Experimental results

Fe0.23Ni0.77 (composition converted from 78 wt% Ni) | measured | saturation magnetisation 1.1 T
Fe (high purity) | measured | saturation magnetisation 2.2 T
Fe3O4 | measured | saturation magnetisation 0.56 T
Pr1Gd2Ga0.5Fe4.5O12 (Ia-3d, garnet, flux-grown) | measured | saturation magnetisation 0.015 T